Experimental results

When LaCO3F (powder, bastnäsite, along c, 298 K) is measured, the linear thermal expansion coefficient is 9.5 10⁻⁶/K.